Reported measurements

Measurements on Al2O3 (bulk alumina) yield a Vickers hardness of 2040 kgf/mm².

Measurements on Ni (electrodeposited, as plated) yield a Vickers hardness of 187 kgf/mm².